Measured properties

- Mg2Tb (P63/mmc, MgZn2 type, incongruent): melting point (experimental) 720 °C
- NaMnF3 (congruent): melting point (experimental) 762 °C
- CaTiO3 (perovskite): melting point (experimental) 1970 °C
- NbC0.82 (cubic, congruent, maximum of the system): melting point (experimental) 3600 °C
- Ru (cph): melting point (experimental) 2334 °C
- Sr(OH)2: melting point (experimental) 535 °C
- Cr2O3 (eskolaite): melting point (experimental) 2400 °C
- PuC2: melting point (experimental) 2250 °C
- GaI3: melting point (experimental) 211.5 °C
- Al2O3 (R-3c, polycrystal, α, continuous fibre, >99 wt% Al2O3): melting point (experimental) 2045 °C
- Fe3P (tetragonal): melting point (experimental) 1166 °C
- Os (P63/mmc, Mg type): melting point (experimental) 3030 °C
- Mg2Ge (Fm-3m, antifluorite): melting point (experimental) 1117.4 °C
- Nd: melting point (experimental) 1010 °C
- NaNO3: melting point (experimental) 313 °C
- BeF2: melting point (experimental) 542 °C
- Ca3Al2O6 (incongruent): melting point (experimental) 1545 °C
- Pb2GeSe4 (incongruent): melting point (experimental) 590 °C
- AgF2 (approximate): melting point (experimental) 690 °C
- Al (fcc, 99.996% purity): melting point (experimental) 660.24 °C
- PbTeO3 (congruent): melting point (experimental) 560 °C
- CBr4 (P-43m, β, cubic): melting point (experimental) 90 °C
- PtTa2 (incongruent): melting point (experimental) 2470 °C
- CuSi0.17 (incongruent): melting point (experimental) 852 °C